Laboratory data

Measurements on RbF (3d3/2, for Rb) yield a core-level binding energy of 111 eV.
By experiment, one obtains for Cr (3p, average of unresolved doublet, for Cr) a core-level binding energy of 43 eV.
Measurements on Pt (4p3/2, for Pt) yield a core-level binding energy of 519.5 eV.
By experiment, one obtains for Be (1s, for Be) a core-level binding energy of 111 eV.
By experiment, one obtains for Al(OH)3 (bayerite, 2p, for Al) a core-level binding energy of 74.3 eV.
Measurements on Nd(IO3)3 (3d5/2, relative to vacuum level, for Nd) yield a core-level binding energy of 990.8 eV.
By experiment, one obtains for Ho2O3 (5p, for Ho) a core-level binding energy of 20 eV.
Measurements on LiOH (Li 1s, for Li) yield a core-level binding energy of 55.5 eV.